Reported measurements

Experiment gives CoF2 (tetragonal) a Curie-Weiss temperature of -50 K.

Experiments find that Yb2Se3 (90 to 293 K) has a Curie-Weiss temperature of -63 K.

Experiments find that Co0.4Zn1.6SnO4 (Fd-3m, spinel, fit 120-1100 K) has a Curie-Weiss temperature of -3 K.

Experiment gives Yb0.9Co4Sb10.2Sn1.8 (Im-3, filled skutterudite, low-temperature fit) a Curie-Weiss temperature of 4.7 K.

Experiments find that DyAl1.80Ni0.20 has a Curie-Weiss temperature of 66 K.

Experiment gives TmBa2Cu3O7 (orthorhombic YBa2Cu3O7 type, as prepared, oxygen content 7-y) a Curie-Weiss temperature of -35 K.

Experiments find that Ce5Rh4 has a Curie-Weiss temperature of -200 K.

Experiment gives PuNi2 (Fd-3m, cubic Laves phase (MgCu2 type)) a Curie-Weiss temperature of -1200 K.